Measurements on Mg2MnCl6(H2O)12 (P-3) yield a unit cell of a = 9.74 Å, c = 11.33 Å.
By experiment, one obtains for U2CN (Fm-3m, NaCl type) a unit cell of a = 4.93 Å.
Measurements on K2GeF6 (P-3m1, powder, hexagonal P-3m1, Mn4+ doped phosphor) yield a unit cell of a = 5.63 Å, c = 4.67 Å.
Measurements on Sm5Fe2B6H8.0 (R-3m, 298 K) yield a unit cell of a = 5.44 Å, c = 24.46 Å.
Measurements on TaB2 (P6/mmm, AlB2 type) yield a unit cell of a = 3.08 Å, c = 3.27 Å.
Measurements on NbN0.95 (hexagonal) yield a unit cell of a = 2.97 Å.
Measurements on MnLa3GaS7 (P63) yield a unit cell of a = 10.22 Å, c = 6.07 Å.
Measurements on Co(ClO4)2(H2O)6 (H4_11 (Mg(ClO4)2(H2O)6 type), pseudo-hexagonal cell) yield a unit cell of a = 15.52 Å, c = 5.2 Å.
By experiment, one obtains for Dy3Co4Ge13 (Pm-3n, Y3Co4Ge13 type) a unit cell of a = 8.75 Å.
Measurements on FeOOH (δ) yield a unit cell of a = 2.95 Å, c = 4.5 Å.
By experiment, one obtains for DyTiO3 (orthorhombic perovskite) a unit cell of a = 5.36 Å, c = 7.65 Å.
Measurements on (NH4Cl)0.841(MnCl2(H2O)2)0.159 (tetragonal, doubled superstructure cell) yield a unit cell of a = 15.28 Å, c = 16.07 Å.
Measurements on Mg2SiO4 (forsterite) yield a unit cell of a = 4.75 Å, b = 10.19 Å, c = 5.98 Å.
Measurements on ZrS2 (P-3m1) yield a unit cell of a = 3.65 Å, c = 5.82 Å.
Measurements on Ca11InSb9 (orthorhombic) yield a unit cell of c = 16.73 Å.
Measurements on Mg2Si2O6 (protoenstatite, high-temperature phase) yield a unit cell of a = 9.25 Å, b = 8.74 Å, c = 5.32 Å.
Measurements on As (hexagonal axes, 299 K) yield a unit cell of a = 3.76 Å, c = 10.55 Å.
By experiment, one obtains for Cd3P2 (tetragonal, distorted anti-Tl2O3 type) a unit cell of a = 8.75 Å, c = 12.28 Å.
By experiment, one obtains for Cr5S8 (monoclinic) a unit cell of a = 11.78 Å, b = 6.79 Å, c = 11.06 Å.
Measurements on CaMgSiO4 (monticellite) yield a unit cell of b = 6.37 Å, c = 4.82 Å.
Measurements on Fe2Al5 yield a unit cell of a = 7.66 Å, b = 6.39 Å, c = 4.2 Å.
Measurements on FePO4(H2O)2 (strengite) yield a unit cell of a = 10.05 Å, b = 9.92 Å, c = 8.74 Å.
Measurements on MoO3 (P63, hexagonal h-MoO3) yield a unit cell of a = 10.53 Å, c = 14.79 Å.
Measurements on MgV2O4 (Fd-3m, spinel) yield a unit cell of a = 8.41 Å.
Measurements on K2ZnF4 (I4/mmm, K2NiF4 type) yield a unit cell of a = 4.06 Å, c = 13.11 Å.
By experiment, one obtains for Rb2CuF4 (tetragonal) a unit cell of a = 4.24 Å, c = 13.28 Å.
By experiment, one obtains for LiBrO3 (probably NaIO3 type) a unit cell of a = 5.06 Å, b = 5.99 Å, c = 7.86 Å.
By experiment, one obtains for CuAlAsO5 (urusovite) a unit cell of a = 7.31 Å.
Measurements on Sr2SnSe3F2 (orthorhombic) yield a unit cell of a = 6.11 Å, b = 19.45 Å, c = 6.11 Å.
Measurements on TbP (face-centred cubic) yield a unit cell of a = 5.69 Å.
By experiment, one obtains for Gd2O3 (B-type) a unit cell of a = 14.08 Å, b = 3.57 Å, c = 8.76 Å.
By experiment, one obtains for Os a unit cell of a = 2.73 Å, c = 4.31 Å.